Experimental results

[lab-measured] TiO2 (P42/mnm, rutile, Raman-active B2g mode): highest zone-centre phonon = 826 cm⁻¹
[lab-measured] KCoF3 (Pm-3m, cubic perovskite, LO mode, B-F stretching): highest zone-centre phonon = 500 cm⁻¹
[lab-measured] Si (Fd-3m, diamond): highest zone-centre phonon = 519.5 cm⁻¹
[lab-measured] InN (P63mc, film, wurtzite, E1(LO), heteroepitaxial, residual stress): highest zone-centre phonon = 593 cm⁻¹
[lab-measured] CdF2 (Fm-3m, fluorite, F1u LO mode): highest zone-centre phonon = 394 cm⁻¹
[lab-measured] Hg2Cl2 (I4/mmm, A1g symmetric Hg-Cl stretch): highest zone-centre phonon = 270 cm⁻¹
[lab-measured] MoO3 (b_u Mo-O1 stretch, 298 K): highest zone-centre phonon = 996 cm⁻¹
[lab-measured] PbF2 (Fm-3m, fluorite, LO mode): highest zone-centre phonon = 337 cm⁻¹
[lab-measured] Na0.12K0.88TaO3 (Pm-3m, cubic perovskite, 295 K): highest zone-centre phonon = 819 cm⁻¹
[lab-measured] PbTiO3 (tetragonal perovskite, LO, A1 mode): highest zone-centre phonon = 794 cm⁻¹
[lab-measured] NaNO2 (B1 LO, asymmetric stretch, 298 K): highest zone-centre phonon = 1356 cm⁻¹
[lab-measured] CoSb3 (skutterudite, infrared-active Fu mode): highest zone-centre phonon = 275 cm⁻¹
[lab-measured] PbTiO3 (tetragonal, A1 LO mode, ferroelectric phase): highest zone-centre phonon = 796 cm⁻¹
[lab-measured] GaN (P63mc, wurtzite, E1-LO, 300 K): highest zone-centre phonon = 741 cm⁻¹
[lab-measured] GaSe (R3m, γ, A1 mode, 298 K): highest zone-centre phonon = 307.4 cm⁻¹
[lab-measured] SnO2 (P42/mnm, rutile, B2g mode): highest zone-centre phonon = 777 cm⁻¹
[lab-measured] V2O5 (Ag and B2g Raman modes, V-O1 stretching; LO modes not listed, 77 K): highest zone-centre phonon = 992 cm⁻¹
[lab-measured] InSe (R3m, γ (3R), A1 nonpolar mode): highest zone-centre phonon = 225 cm⁻¹
[lab-measured] ZrS3 (Ag diatomic S-S stretch): highest zone-centre phonon = 530 cm⁻¹
[lab-measured] AlN (P63mc, wurtzite, E1 LO): highest zone-centre phonon = 916 cm⁻¹
[lab-measured] As (A1g mode, crystalline As): highest zone-centre phonon = 257 cm⁻¹
[lab-measured] ZnO (P63mc, wurtzite, E1(LO), bulk): highest zone-centre phonon = 583 cm⁻¹
[lab-measured] NH4Cl (P-43m, low-temperature ordered cubic (CsCl-type), LO component of internal NH4 vibration nu3(F2), low-temperature phase): highest zone-centre phonon = 3159 cm⁻¹
[lab-measured] ZnF2 (P42/mnm, rutile, B2g mode): highest zone-centre phonon = 522 cm⁻¹